formula, source, diffusion coefficient [cm²/s]
"Cr2O3 (lattice diffusion, 54Cr-coated surface, pO2 = 10^4 Pa, possibly raised by polycrystalline surface film, for O, 1173 K)", measured, 5.7e-17
"Ge (approximate value, for Cu, 1073 K)", measured, 3e-05
"(Ca0.8Sr0.2)3Co4O9 (ceramic, tracer D*, oxygen nonstoichiometric (O9+delta), for O, 967 K)", measured, 6.1e-10
"Pb (chemical diffusion, dilute In, for In, 593 K)", measured, 3.5e-10
"GaAs (for C, 1098 K)", measured, 1.04e-16
"Bi (for Bi, along c, 542 K)", measured, 2.15e-16
"Cu0.9594Zn0.0406 (polycrystal, for Cu, 1167 K)", measured, 3.71e-10
"Si (effective value, highly dislocated (plastically deformed) Si, for Au, 1180 K)", measured, 9.1e-09
"PbI2 (for Pb, 588 K)", measured, 7.7e-11
"Fe0.636Mn0.364 (γ, intrinsic diffusion coefficient in alloy, for Fe, 1283 K)", measured, 3.48e-12
"Ni (at 0.90 of melting temperature, for Ni)", measured, 5.6e-10
"TiO2 (for O, 1123 K)", measured, 1e-14